Researchers measured V3Al (Pm-3n, A15) and found that its unit cell is a = 4.85 Å.

When CsSnPS4 (monoclinic, 100 K) is measured, the unit cell is a = 18.048 Å, b = 6.202 Å, c = 6.841 Å.

When SiP2O7 (AII, tetragonal) is measured, the unit cell is a = 22.4 Å, c = 14.9 Å.

When SrTiO3 (polycrystal, perovskite) is measured, the unit cell is a = 3.91 Å.

When Pr2O2SO4 (powder, orthorhombic) is measured, the unit cell is a = 4.244 Å.

When RbAu (Pm-3m, CsCl type) is measured, the unit cell is a = 4.105 Å.

When Sc6Ni18Ge11 (Sc6Ni18Si11 type) is measured, the unit cell is a = 17.949 Å, b = 12.42 Å, c = 8.23 Å.

When PbU2S5 (monoclinic) is measured, the unit cell is a = 8.238 Å, b = 7.443 Å, c = 11.724 Å.

Researchers measured Dy1.2Fe4Si9.8 (533 K) and found that its unit cell is a = 3.96 Å, c = 15.366 Å.

Researchers measured KAlSi3O8 (microcline) and found that its unit cell is a = 8.58 Å, b = 12.96 Å, c = 7.21 Å.

When RbBiGeS4 (monoclinic, 153 K) is measured, the unit cell is a = 6.586 Å, b = 6.856 Å, c = 17.981 Å.

Researchers measured NaEr(MoO4)2 (I41/a, tetragonal) and found that its unit cell is a = 5.162 Å, c = 11.288 Å.

When Ba8Cu5.03Si6Ge34.92 (Pm-3n, polycrystal, type-I clathrate) is measured, the unit cell is a = 10.64 Å.

When Sm6CdGe2S14 (polycrystal) is measured, the unit cell is a = 9.979 Å, c = 5.647 Å.

When BaSi2 (orthorhombic BaSi2 type) is measured, the unit cell is c = 11.53 Å.

Researchers measured Li2BaGeS4 (tetragonal) and found that its unit cell is a = 6.638 Å, c = 8.033 Å.

When Sm2S3 (I-43d, γ, Th3P4-defect structure) is measured, the unit cell is a = 8.43 Å.

Researchers measured Rb2SnI6 (Fm-3m, K2PtCl6 type) and found that its unit cell is a = 11.6 Å.

Researchers measured Nb3B4 (Ta3B4 type) and found that its unit cell is a = 3.305 Å, b = 14.08 Å, c = 3.137 Å.

When Mn2TiO4 (P4322, α, tetragonal distorted spinel) is measured, the unit cell is a = 6.17 Å.

When LiZn (Fd-3m, NaTl type) is measured, the unit cell is a = 6.22 Å.

Researchers measured S (α (orthorhombic S8)) and found that its unit cell is a = 10.465 Å, b = 12.866 Å, c = 24.486 Å.

When Cr7C3 (P31c, hexagonal) is measured, the unit cell is a = 13.98 Å, c = 4.52 Å.

When Ba2SiO4 (orthorhombic) is measured, the unit cell is b = 10.22 Å.